Experimental results

- ZnO (pigment): refractive index (measured) 2